Table 6. Band gap of some solids
Material	$E_g$ (eV)
boron phosphide (BP)	2.0
LaNi12B6	0
YCo3B2	0
LuB2C2	0